Experimental results

Researchers measured NbC0.88 (ordered carbon vacancies, 300 K) and found that its heat capacity is 35 J/(mol K).
When XeF2 (solid, 298.15 K) is measured, the heat capacity is 76 J/(mol K).